Reported measurements

formula, source, density [g/cm³]
"BaAl2Si3O10(H2O)4 (P21212, edingtonite, orthorhombic, natural mineral, Böhlet Mine)", experimental, 2.78